Measured properties

When Bi2LaNbTiO9 (Aurivillius, orthorhombic) is measured, the unit cell is a = 5.434 Å, b = 5.442 Å, c = 25.004 Å.
Researchers measured Pb10(PO4)6F2 (P63/m, apatite) and found that its unit cell is c = 7.3 Å.